Al2O3 (sapphire) has a 9.0 eV band gap.

AlF3 has a band gap of 11.0 eV.

Ta4AlC3 has no band gap: it is a metal.

For Ti2AlC, the band gap is zero.

TiAl3 is metallic, so its band gap is 0 eV.

AlLa3 has no band gap: it is a metal.